Experimental results

[experimental] MnO (at low temperature): magnetic order = antiferromagnetic
[experimental] Mn3SbN (tetragonal): magnetic order = ferromagnetic
[experimental] TlFe3(SO4)2(OH)6 (R-3m, jarosite): magnetic order = antiferromagnetic
[experimental] BaFe12O19 (magnetoplumbite (M-type)): magnetic order = ferrimagnetic
[experimental] Mn2NiGa: magnetic order = ferrimagnetic
[experimental] FeTe (commensurate): magnetic order = antiferromagnetic
[experimental] K2FeCl5(H2O) (Pnma, erythrosiderite type, orthorhombic Pnma): magnetic order = antiferromagnetic
[experimental] Fe2SiO4 (Pnma, olivine, below 20 K): magnetic order = antiferromagnetic